compound & method & unit cell \\
\hline
CaMg2Bi2 (P-3m1, Al2CaSi2 type) & experiment & a = 4.73 Å, c = 7.68 Å \\
Ba(Mg0.33Ta0.67)O3 (hexagonal ordered perovskite, Ba(Sr0.33Ta0.67)O3 structure) & experiment & a = 5.782 Å, c = 7.067 Å \\
PbMoO4 (wulfenite) & experiment & a = 5.42 Å, c = 12.1 Å \\
Cr2Al (I4/mmm, C11b) & experiment & a = 3.005 Å, c = 8.648 Å \\